Measured properties

composition & method & activation energy of diffusion [eV] \\
\hline
Cu (for H, 673 to 923 K) & experiment & 0.4228 \\
Cu0.798Sn0.202 (β, for Sn, 813 to 1008 K) & experiment & 1.11 \\